Task: give the experimental result for GeO2 (amorphous, UV absorption edge).
Answer: optical gap 6.2 eV

Task: give the experimental result for CdS (film, hexagonal, electrodeposited, after annealing, optical spectra).
Answer: optical gap 2.42 eV

Task: give the experimental result for Se (amorphous, film, amorphous, red, chemically deposited, direct-transition fit (n = 2), Tauc plot).
Answer: optical gap 2.0 eV

Task: give the experimental result for Ga2O3 (film, β, printed 2D film, UV-vis Tauc plot).
Answer: optical gap 4.8 eV

Q: What optical gap has been measured for LaAlO3 (optical absorption)?
A: 5.6 eV.

Task: give the experimental result for Si (amorphous, film, CVD at 600 C in H2, Tauc plot).
Answer: optical gap 1.43 eV

Q: What optical gap has been measured for SnO2 (tetragonal, along c, 298 K)?
A: 3.93 eV.

Q: What optical gap has been measured for CdS (film, direct, chemical bath [S]/[Cd] = 1, Tauc plot)?
A: 2.37 eV.

Q: What optical gap has been measured for InAs0.06Sb0.94 (film, epilayer on GaAs, residual strain, band tailing, optical absorption fit, 298 K)?
A: 0.13 eV.

Task: give the experimental result for Al2O3 (bulk).
Answer: optical gap 9.5 eV

Q: What optical gap has been measured for Ga2O3 (R-3c, α, corundum, optical absorption)?
A: 5.2 eV.

Task: give the experimental result for CdCr2S4 (Fd-3m, spinel, 298 K).
Answer: optical gap 1.6 eV

Q: What optical gap has been measured for ZnSe0.36Te0.64 (absorption edge, n-type crystal)?
A: 2.23 eV.

Task: give the experimental result for ZnO (P63mc, film, wurtzite, electrodeposited, annealed at 380 C for 1 h).
Answer: optical gap 3.29 eV

Q: What optical gap has been measured for V2O5 (film, direct allowed fit, crystalline sputtered film, Tauc plot)?
A: 2.89 eV.

Q: What optical gap has been measured for Cu2FeSnS4 (I-42m, film, stannite, approximate value, Fe-deficient film, UV-Vis Tauc plot)?
A: 1.5 eV.